Measured properties

| formula | standard entropy [J/(mol K)], measured |
|---|---|
| PbClF (tetragonal) | 115 |
| U4O9 (298 K) | 336.2 |
| Na (Im-3m, Na type (bcc), 298 K) | 51.25 |
| Rb (Im-3m, bcc (A2), 298 K) | 76.2 |
| TlCl | 108.37 |
| Cu (native copper, 298 K) | 33.15 |
| Cu2S (α, 298.15 K) | 121 |
| Fe0.945O (298 K) | 60.1 |
| HgO (red form, 298.15 K) | 71.9 |
| CeO2 (fluorite, 298 K) | 62.3 |
| NH4Cr(SO4)2(H2O)12 (Pa-3, 298 K) | 715 |
| Fe2O3 (α, hematite, 298 K) | 87.4 |
| LiAlSi4O10 (petalite, 298.15 K) | 233.2 |
| Tl (298 K) | 64.6 |
| MnTiO3 (hexagonal, 298 K) | 105 |
| CsCl (CsCl type, 298 K) | 100 |
| Sn (grey, 298 K) | 44.1 |
| Zn (298.15 K) | 41.63 |
| NaBr (298 K) | 86.93 |
| AgF (298 K) | 83.7 |
| LiH (cubic) | 20 |
| CaO (rock-salt, 298 K) | 40 |
| Na (bcc, 298 K) | 51.3 |
| YbCl3(H2O)6 (298 K) | 396 |
| Tl2Se (298 K) | 172 |
| NaClO3 (298.15 K) | 126.36 |
| TaF5 (monoclinic) | 170 |